Task: give the experimental result for CuI (cubic, 298 K).
Answer: standard entropy 96.7 J/(mol K)

Task: give the experimental result for V (298 K).
Answer: standard entropy 28.79 J/(mol K)

Task: give the experimental result for La (298.15 K).
Answer: standard entropy 56.5 J/(mol K)

Q: What standard entropy has been measured for CaO (Fm-3m, 298.15 K)?
A: 38.1 J/(mol K).

Q: What standard entropy has been measured for Sn (white tin, 298 K)?
A: 51.41 J/(mol K).

Task: give the experimental result for Ca(IO3)2 (monoclinic).
Answer: standard entropy 230 J/(mol K)

Task: give the experimental result for Fe0.947O (298 K).
Answer: standard entropy 57.59 J/(mol K)

Q: What standard entropy has been measured for FeSi (P213, 298.15 K)?
A: 44.7 J/(mol K).

Task: give the experimental result for Sb2O5 (298 K).
Answer: standard entropy 124.93 J/(mol K)

Task: give the experimental result for Na2B8O13 (monoclinic, 298 K).
Answer: standard entropy 276.1 J/(mol K)

Task: give the experimental result for Th (298 K).
Answer: standard entropy 53.4 J/(mol K)

Q: What standard entropy has been measured for NiO (bunsenite, 298 K)?
A: 38 J/(mol K).

Task: give the experimental result for CaF2 (fluorite, 298.15 K).
Answer: standard entropy 68.87 J/(mol K)

Task: give the experimental result for VI3 (298 K).
Answer: standard entropy 202.92 J/(mol K)

Q: What standard entropy has been measured for UB4 (tetragonal, 298 K)?
A: 71.1 J/(mol K).

Q: What standard entropy has been measured for Sn (gray, 298 K)?
A: 44.1 J/(mol K).